Values from experiment

- Pb2La8(SiO4)6O2 (P63/m, apatite): unit cell (experimental) a = 9.71 Å, c = 7.2 Å